H2O (amorphous, low-density amorphous ice, for O-O) was studied experimentally, and its bond length equals 2.77 Å.
Xe (fcc, for Xe-Xe, 92 K) was studied experimentally, and its bond length equals 4.41 Å.
As measured, CoCl2 (mean M-X distance, for Co-Cl) is found to have a bond length of 2.455 Å.
LiAs (within helical As chains, for As-As) was studied experimentally, and its bond length equals 2.46 Å.
La (P63/mmc, hcp, for La-La) was studied experimentally, and its bond length equals 3.73 Å.
As measured, SiF4 (I-43m, for Si-F) is found to have a bond length of 1.5461 Å.
As measured, Rb (for Rb-Rb) is found to have a bond length of 4.936 Å.
As measured, Ni2B (I4/mcm, CuAl2 type, for B-B) is found to have a bond length of 2.123 Å.
MoOF4 (form I, chain structure, for Mo-O) was studied experimentally, and its bond length equals 1.64 Å.
(N2S2SeCl)(AlCl4) (P21/c, for Se-S) was studied experimentally, and its bond length equals 2.293 Å.
As measured, Tl5Te3 (tetragonal, apical, octahedral Tl1 site, for Tl-Te) is found to have a bond length of 3.15 Å.
As measured, GeO2 (P42/mnm, rutile, for Ge-O) is found to have a bond length of 1.86 Å.
As measured, LiReO4 (for Re-O) is found to have a bond length of 1.715 Å.
As measured, BeSe (F-43m, zincblende, for Be-Se) is found to have a bond length of 2.2 Å.
As measured, NaClO2(H2O)3 (P-1, shorter of two Cl-O bonds in chlorite ion, for Cl-O) is found to have a bond length of 1.557 Å.
As measured, Mg2Zn11 (Mg2Zn11 type, cP39, Zn(1)-Zn(5), for Zn-Zn) is found to have a bond length of 2.575 Å.